Values from experiment

formula & method & bond length [Å] \\
\hline
CdF2 (Fm-3m, fluorite, for Cd-F) & experiment & 2.33 \\
Zn (six nearest neighbours; six more at 2.94 A, for Zn-Zn) & experiment & 2.65 \\
Zr(IO3)4 (mean within iodate ion, for I-O) & experiment & 1.83 \\
PdAs2 (pyrite, for Pd-As) & experiment & 2.49 \\
Cu5(PO4)2O2 (grand mean over phosphate tetrahedra, for P-O) & experiment & 1.538 \\
KAl2(Si3AlO10)(OH)2 (C2/c, muscovite, shortest K-O distance, for K-O, 298 K) & experiment & 2.832 \\
YBa2Cu3O6 (P4/mmm, tetragonal, Ba-O(1) bond, for Ba-O) & experiment & 2.773 \\
WO3 (orthorhombic, for W-O) & experiment & 1.83 \\
Bi2S3 (Pnma, bismuthinite, shortest, Bi(2) site to capping S, for Bi-S) & experiment & 2.56 \\
Mo6Te8 (rhombohedral, intracluster d1, longer Mo-Mo bond in Mo6 octahedron, for Mo-Mo) & experiment & 2.772 \\
NH4PO2F2 (for P-O) & experiment & 1.457 \\
BaCO3 (Pnma, witherite, mean of 9 distances, for Ba-O) & experiment & 2.807 \\
MoNCl3 (P-1, shortest Mo-Cl, at Mo(2), for Mo-Cl) & experiment & 2.242 \\
UOs2Si2 (I4/mmm, ThCr2Si2 type, for U-Os) & experiment & 3.179 \\
Ga2Se3 (Cc, to three-coordinate Se, for Ga-Se) & experiment & 2.364 \\
Cs2Te4O9 (I-42d, Te(2) site, shortest bond, for Te-O) & experiment & 1.84 \\
N2H5Br (solid, for N-N) & experiment & 1.45 \\
WO3 (P-1, β, triclinic, shortest bond of W(2) site, W(2)-O(11), for W-O, 298 K) & experiment & 1.775 \\
CuCl2(H2O)2 (for O-H) & experiment & 0.95 \\
UGa (Cmcm, UGa type, orthorhombic, for U-Ga) & experiment & 2.605 \\
LiBr (Fm-3m, NaCl structure, half the experimental lattice constant, for Li-Br) & experiment & 2.75 \\
CuAsS (lautite, for As-As) & experiment & 2.49 \\
Ne (Fm-3m, fcc, for Ne-Ne) & experiment & 3.2 \\
PrOCl (P4/nmm, PbFCl type, for Pr-O) & experiment & 2.368 \\
MgO (Fm-3m, rock salt, for Mg-O) & experiment & 2.1075 \\
CsHgCl3 (two short bonds of distorted octahedron, for Hg-Cl) & experiment & 2.29 \\
SnO (for Sn-O) & experiment & 2.22 \\
Sb2O3 (Pccn, valentinite (orthorhombic), for Sb-O) & experiment & 2.01 \\
Pd9Ag2Bi2S4 (I4/mmm, thalhammerite, synthetic, average tetragonal substructure, for Pd-Pd, 293 K) & experiment & 3.067 \\
FeAs2 (marcasite type, mean of two inequivalent distances, for Fe-As) & experiment & 2.36 \\
SO3 (α (ice-like), bridging oxygen, for S-O) & experiment & 1.6 \\
KAu(CN)4(H2O) (water, second H, for O-H) & experiment & 0.88 \\